Reported measurements

When K4Mo(CN)7(H2O)2 (for Mo, 298 K) is measured, the effective paramagnetic moment is 1.7 μB.

Researchers measured KMnCl3 (for Mn, 291 K) and found that its effective paramagnetic moment is 5.3 μB.

When TbSb (Fm-3m, NaCl type, for Tb) is measured, the effective paramagnetic moment is 9.6 μB.

Researchers measured TbN (for Tb) and found that its effective paramagnetic moment is 10 μB.